| composition | saturation magnetostriction [10⁻⁶], lab-measured |
|---|---|
| Ni97.1Co0.75W1.65 (polycrystal, 90 K) | -29 |
| Yb3Fe5O12 (garnet, along [100], 298 K) | 1.4 |